Laboratory data

According to lab measurements, BeO (P42/mnm, rutile, high-temperature form, above about 2050 C) has a density of 2.69 g/cm³.

In the laboratory, NaNO3 (printed as relative density) shows a density of 2.257 g/cm³.

In the laboratory, Te (298 K) shows a density of 6.245 g/cm³.

According to lab measurements, NaCe3GeS7 (hexagonal, calculated from X-ray cell) has a density of 4.679 g/cm³.